Values from experiment

In the laboratory, Ho (helical antiferromagnet below this) shows a Néel temperature of 133 K.
In the laboratory, MnS (α, bulk) shows a Néel temperature of 154 K.
According to lab measurements, SmFeO3 (orthorhombic, canted antiferromagnet, Fe spins) has a Néel temperature of 670 K.
In the laboratory, (NH4)Fe3(SO4)2(OH)6 (R-3m, jarosite, deuterated sample, upper of two transitions) shows a Néel temperature of 62 K.
In the laboratory, Bi2Fe4O9 shows a Néel temperature of 240 K.
In the laboratory, TlCr5S8 (powder) shows a Néel temperature of 82 K.
In the laboratory, PrBa2Cu3O7 (Pr sublattice ordering) shows a Néel temperature of 17.5 K.
According to lab measurements, YBa2Cu2.8Co0.2O6.65 (powder, Cu2 plane-site ordering, approximate) has a Néel temperature of 334 K.
In the laboratory, PrFeO3 (orthorhombic distorted perovskite, canted antiferromagnet, printed as Curie temperature) shows a Néel temperature of 707 K.
In the laboratory, ErCr6Al6 (I4/mmm, ThMn12 type) shows a Néel temperature of 15 K.
According to lab measurements, YbRh2(Si0.95Ge0.05)2 (nominal 5% Ge doping) has a Néel temperature of 0.02 K.
According to lab measurements, Ho0.5Lu0.5B12 has a Néel temperature of 3.5 K.
According to lab measurements, CoF3 (rhombohedral, VF3-related) has a Néel temperature of 460 K.
In the laboratory, Er (c-axis modulated structure) shows a Néel temperature of 80 K.
In the laboratory, MnAu2 (polycrystal, metamagnetic, low field (about 3000 Oe)) shows a Néel temperature of 363 K.
According to lab measurements, NdNiO3 (film, on cooling, first-order with hysteresis) has a Néel temperature of 210 K.
According to lab measurements, TbFe2Si2 (I4/mmm, polycrystal, BaAl4 type, Tb sublattice, in 5 kOe field) has a Néel temperature of 5.5 K.
In the laboratory, TbNi2B2C (approximate magnetic ordering temperature) shows a Néel temperature of 15 K.
In the laboratory, CePt3Si (P4mm, tetragonal, long-range magnetic order) shows a Néel temperature of 2.2 K.
In the laboratory, Fe (Fm-3m, film, fcc, (001) film on Cu(001), approximate, depends on preparation temperature) shows a Néel temperature of 70 K.
According to lab measurements, Dy has a Néel temperature of 178.5 K.
In the laboratory, CsMnCl3 (CsMnCl3 I (rhombohedral, 9-layer)) shows a Néel temperature of 67 K.
According to lab measurements, EuAl4 has a Néel temperature of 15 K.
In the laboratory, Ce3Al11 (polycrystal, lower transition, from ferromagnetic phase) shows a Néel temperature of 3.2 K.